| formula | density [g/cm³], measured |
|---|---|
| Na4P2O7(H2O)10 (C2/c) | 1.8 |